Values from experiment

When Pd0.8Cu0.2 (for T) is measured, the activation energy of diffusion is 5.6 kcal/mol. Researchers measured Al2O3 (self-diffusion, for Al) and found that its activation energy of diffusion is 110 kcal/mol. When Co (polycrystal, ferromagnetic, for Ni, 1045 to 1321 K) is measured, the activation energy of diffusion is 64.3 kcal/mol. Researchers measured Pb0.255Tl0.745 (polycrystal, for Tl, 479 to 596 K) and found that its activation energy of diffusion is 23.86 kcal/mol. Researchers measured Cu0.88Al0.12 (for Al) and found that its activation energy of diffusion is 48 kcal/mol. When Na (polycrystal, for In, 293 to 363 K) is measured, the activation energy of diffusion is 11.64 kcal/mol. When Ti (polycrystal, beta, low-energy term of two-exponential fit, for Ti, 1173 to 1813 K) is measured, the activation energy of diffusion is 31.2 kcal/mol. When Th (polycrystal, α, for U, 973 to 1153 K) is measured, the activation energy of diffusion is 79.3 kcal/mol. Researchers measured Cu (Cu alloy with 2.4-3.5 at% Pt, for Pt) and found that its activation energy of diffusion is 52.5 kcal/mol. When Al (for Si, 738 to 873 K) is measured, the activation energy of diffusion is 30.6 kcal/mol. When Ir0.24W0.76 (σ, interdiffusion; nonlinear Arrhenius plot, highest temperatures only, for Ir) is measured, the activation energy of diffusion is 60.8 kcal/mol. When Ge (for Ge) is measured, the activation energy of diffusion is 74 kcal/mol. When Fe (Im-3m, α (bcc), dilute, alpha and delta ranges, for N) is measured, the activation energy of diffusion is 18.9 kcal/mol. When UN (Fm-3m, polycrystal, rock-salt, nitrogen-rich UN(1+δ), for U, 1693 to 2103 K) is measured, the activation energy of diffusion is 105 kcal/mol. When Cu (for Sn, 1073 K) is measured, the activation energy of diffusion is 45 kcal/mol. Researchers measured Ti (polycrystal, β, high-energy term of two-exponential fit, for Ni, 1203 to 1923 K) and found that its activation energy of diffusion is 60 kcal/mol.